Measured properties

Experiments find that Re (ideal resistivity, residual subtracted, 273 K) has a resistivity of 17 μΩ cm.

Experiment gives Pd2Si (P-62m, Fe2P type, along c, 298 K) a resistivity of 14 μΩ cm.

Experiment gives Fe (99.99+% purity, 293 K) a resistivity of 9.7 μΩ cm.

Experiments find that Cu (conductivity, between 0 and 25 C) has a resistivity of 1.7 μΩ cm.

Experiment gives Zn (at standard temperature, along a) a resistivity of 5.8 μΩ cm.

Experiment gives Cs (Im-3m, bcc, 273 K) a resistivity of 20 μΩ cm.

Experiment gives Au a resistivity of 2.3 μΩ cm.

Experiments find that Cd (printed as electrical conductivity, 293 K) has a resistivity of 7.3 μΩ cm.

Experiment gives Hf (residual resistivity subtracted, 295 K) a resistivity of 31 μΩ cm.

Experiment gives MoSi2 (film, sintered at 1000 °C) a resistivity of 100 μΩ cm.

Experiment gives Fe0.1565Ni0.8435 (273 K) a resistivity of 13 μΩ cm.

Experiments find that Fe0.70Ni0.30 (Fm-3m, γ (fcc), composition approximate) has a resistivity of 70 μΩ cm.